Laboratory data

When HfN (cubic) is measured, the density is 13940 kg/m³.
Researchers measured Ne (solid, solid at melting point) and found that its density is 1444 kg/m³.
When ZrMo2 (Fd-3m, polycrystal, C15 Laves, theoretical density from lattice constant) is measured, the density is 8605 kg/m³.
Researchers measured ZnS (298 K) and found that its density is 3980 kg/m³.
Researchers measured Ce and found that its density is 6689 kg/m³.
When (ZrO2)0.9187(Y2O3)0.0813 (cubic, 298 K) is measured, the density is 6014 kg/m³.
Researchers measured W (293 K) and found that its density is 19350 kg/m³.
Researchers measured Pt0.44Rh0.56 (300 K) and found that its density is 16630 kg/m³.
When Fe (600 K) is measured, the density is 7760 kg/m³.
Researchers measured Pt (300 K) and found that its density is 21390 kg/m³.
Researchers measured TiB2 (ceramic) and found that its density is 4509 kg/m³.
Researchers measured AlPO4 (298 K) and found that its density is 2566 kg/m³.
Researchers measured CaSO4(H2O)2 and found that its density is 2280 kg/m³.
When C (amorphous, film, a-C, dc magnetron sputtered at 100 W) is measured, the density is 1850 kg/m³.
Researchers measured NdOOH (P21/m, monoclinic) and found that its density is 5840 kg/m³.
Researchers measured NbN (Fm-3m, rock salt) and found that its density is 8470 kg/m³.
Researchers measured PbZr0.52Ti0.48O3 (film) and found that its density is 7750 kg/m³.
When H2O (ice, 253 K) is measured, the density is 922 kg/m³.
When Fe2O3 (maghemite (γ)) is measured, the density is 4800 kg/m³.
When SiO2 (quartz, 300 K) is measured, the density is 2660 kg/m³.
Researchers measured Ba (100 K) and found that its density is 3640 kg/m³.
Researchers measured Te (hcp) and found that its density is 6240 kg/m³.
When K (cubic, 298 K) is measured, the density is 862 kg/m³.
When Zn (hcp, 298 K) is measured, the density is 7133 kg/m³.
Researchers measured H2O (ice, 273 K) and found that its density is 916.7 kg/m³.
Researchers measured SiC (P63mc, ceramic, 6H) and found that its density is 3227 kg/m³.
Researchers measured TiO2 (tetragonal) and found that its density is 4250 kg/m³.
Researchers measured Co (1000 K) and found that its density is 8561 kg/m³.
When Se (amorphous, red amorphous, 295 K) is measured, the density is 4200 kg/m³.
Researchers measured Na2SO4 (orthorhombic, 298 K) and found that its density is 2680 kg/m³.
Researchers measured LaH3 and found that its density is 5350 kg/m³.
Researchers measured Au0.7438Cu0.2562 (293 K) and found that its density is 17160 kg/m³.